It takes about 3.1 eV to lift an electron across the bandgap of Ga₄SnS₇.

Na₆Pb₃(PS₄)₄ is a semiconductor with a bandgap of 2.7 eV.